Reported measurements

According to lab measurements, Ta has a cohesive energy of 780 kJ/mol.
In the laboratory, Na (Im-3m, bcc (W type), sublimation enthalpy) shows a cohesive energy of 108 kJ/mol.
In the laboratory, Mn (0 K) shows a cohesive energy of 279 kJ/mol.
In the laboratory, Bi (atomization enthalpy of standard state, 298 K) shows a cohesive energy of 210 kJ/mol.
In the laboratory, ZnS (enthalpy at 298 K, per formula unit, 298.15 K) shows a cohesive energy of 616 kJ/mol.
According to lab measurements, Li (atomization enthalpy, approximate) has a cohesive energy of 161 kJ/mol.
According to lab measurements, W (enthalpy of atomization at 298 K, 298 K) has a cohesive energy of 849 kJ/mol.
In the laboratory, CuTe shows a cohesive energy of 578 kJ/mol.
In the laboratory, Al (heat of sublimation) shows a cohesive energy of 319 kJ/mol.
According to lab measurements, Te (heat of atomisation) has a cohesive energy of 190 kJ/mol.
According to lab measurements, Au (atomization enthalpy of standard state, 298 K) has a cohesive energy of 368 kJ/mol.
According to lab measurements, Y (enthalpy of atomisation at 298 K, from standard state, 298 K) has a cohesive energy of 425 kJ/mol.